Experimental results

NaAl(OH)2CO3 (Imma, dawsonite) | lab-measured | density 2.436 g/cm³
Dy2(SO4)3(H2O)8 (Cc) | lab-measured | density 3.12 g/cm³
CsIn(SO4)2(H2O)12 (alum) | lab-measured | density 2.24 g/cm³
S (monoclinic, 298 K) | lab-measured | density 1.94 g/cm³
As2P2S7 | lab-measured | density 2.61 g/cm³
SrSO4 (celestine) | lab-measured | density 3.91 g/cm³
Sr4GaN3O (orthorhombic, calculated from X-ray cell, 150 K) | lab-measured | density 4.764 g/cm³
Tm | lab-measured | density 9.323 g/cm³
AlB12 (α) | lab-measured | density 2.58 g/cm³
Y3Fe2(FeO4)3 (garnet, 298 K) | lab-measured | density 5.17 g/cm³
NH4PF6 (291 K) | lab-measured | density 2.18 g/cm³
LuI3 (BiI3 type) | lab-measured | density 5.6 g/cm³